Measured properties

## MnO (for Mn)
Measured results
effective paramagnetic moment: 5.5 μB